Values from experiment

Measurements on La0.8Ca0.2FeO2.9 (octahedral site, for Fe, 295 K) yield a hyperfine field of 52.3 T.

Measurements on Li0.5Mg0.3Cr1.25Fe1.05O4 (ceramic, spinel, tetrahedral A site, for Fe, 77 K) yield a hyperfine field of 47.1 T.

By experiment, one obtains for Y2Ru2O7 (for Ru, 4.2 K) a hyperfine field of 12.6 T.

By experiment, one obtains for Y2Fe14B (4c site, for Fe, 298 K) a hyperfine field of 28.2 T.

By experiment, one obtains for GdFe4B4 (Gd site, below magnetic ordering temperature; rare-earth content actually 1+epsilon, for Gd) a hyperfine field of 23.4 T.

By experiment, one obtains for Fe78Pd2B20 (amorphous, mean of distribution, metallic glass, for Fe, 298 K) a hyperfine field of 26.4 T.

Measurements on Co50Fe35Ni15 (powder, fcc, mean of field distribution, mechanically alloyed then annealed, for Fe) yield a hyperfine field of 32.93 T.

By experiment, one obtains for Fe (dilute impurity in iron host, for I) a hyperfine field of 114.6 T.

Measurements on FeOOH (goethite, natural goethite in yellow chert, for Fe, 298 K) yield a hyperfine field of 36.8 T.

By experiment, one obtains for RbFeF4 (low-temperature saturated value, for Fe) a hyperfine field of 53.4 T.

Measurements on Y2Fe14B (16k2 site, for Fe, 298 K) yield a hyperfine field of 29.3 T.

Measurements on LuFe11Ti (I4/mmm, ThMn12 type, average over Fe sites, extrapolated from higher temperatures, for Fe, 4.2 K) yield a hyperfine field of 25.8 T.

By experiment, one obtains for FeNi (P4/mmm, L1_0, ordered taenite lamellae, Cape York meteorite, for Fe) a hyperfine field of 28.8 T.

By experiment, one obtains for Ca0.5La0.5FeO2.701 (powder, perovskite, Fe2+, S=1, tetrahedral or pyramidal, for Fe) a hyperfine field of 24.7 T.

By experiment, one obtains for FeOOH (goethite (α), mean field, natural stoichiometric goethite, for Fe, 298 K) a hyperfine field of 38.3 T.

By experiment, one obtains for BaFe11MnO19 (powder, hexaferrite, 12k site, component 1, for Fe, 300 K) a hyperfine field of 41.2 T.

By experiment, one obtains for Fe (dilute implanted 91Y impurity in Fe host, for Y, 0.01 K) a hyperfine field of 29.4 T.

By experiment, one obtains for Fe (bcc, for Fe) a hyperfine field of 32.95 T.

By experiment, one obtains for Gd3Fe5O12 (Ia-3d, powder, garnet, 16a site, for Fe) a hyperfine field of 49.4 T.

Measurements on Fe (film, bulk-like layers, 21-layer Fe(110) film on W(110), prepared at 90 K, for Fe) yield a hyperfine field of 32.3 T.

Measurements on Fe (powder, α, in disproportionated Nd-Fe-B powder, for Fe, 298 K) yield a hyperfine field of 33 T.

Measurements on Fe2O3 (for Fe) yield a hyperfine field of 52 T.

Measurements on EuO (ferromagnetic NNNN spin structure, for Eu) yield a hyperfine field of 30.77 T.

By experiment, one obtains for Fe3O4 (octahedral site, Fe2+, for Fe, 298 K) a hyperfine field of 45 T.